Reported measurements

In the laboratory, Na2SiO3(H2O)8 (298 K) shows a formation enthalpy of -3910 kJ/mol.

According to lab measurements, NaCl (298.15 K) has a formation enthalpy of -411 kJ/mol.

In the laboratory, Ni0.88Se (298 K) shows a formation enthalpy of -70 kJ/mol.

In the laboratory, NdS (298 K) shows a formation enthalpy of -452 kJ/mol.